{"formula": "UO2 (Fm-3m, fluorite, 0% porosity, 373 K)", "source": "measured", "thermal conductivity [W/(m K)]": 10}
{"formula": "Si3N4 (ceramic, hot pressed, open porosity below 0.5%, 293 to 1373 K)", "source": "measured", "thermal conductivity [W/(m K)]": 15}
{"formula": "BeO (ceramic, 298 K)", "source": "measured", "thermal conductivity [W/(m K)]": 265}
{"formula": "SiC (ceramic, α, sintered, 298 K)", "source": "measured", "thermal conductivity [W/(m K)]": 90}
{"formula": "Gd3Ga5O12 (121 K)", "source": "measured", "thermal conductivity [W/(m K)]": 22}
{"formula": "Na2CO3 (solid)", "source": "measured", "thermal conductivity [W/(m K)]": 1.3}
{"formula": "Bi2Te3", "source": "measured", "thermal conductivity [W/(m K)]": 3}
{"formula": "Cu (electrolytic, 573 K)", "source": "measured", "thermal conductivity [W/(m K)]": 381}
{"formula": "BeO (ceramic, sintered, 1273 K)", "source": "measured", "thermal conductivity [W/(m K)]": 20}
{"formula": "Ta (highest-purity specimen, 600 K)", "source": "measured", "thermal conductivity [W/(m K)]": 59}
{"formula": "MgO (ceramic, approximate, 373 K)", "source": "measured", "thermal conductivity [W/(m K)]": 36}
{"formula": "SiC (high purity (ppm impurities), highest value reported, 298 K)", "source": "measured", "thermal conductivity [W/(m K)]": 490}